Laboratory data

Na3Sb (n-type) by measurement -> band gap 1.1 eV
FeSi2 (thermal gap, extrapolated to 0 K, intrinsic resistivity, 0 K) by measurement -> band gap 0.88 eV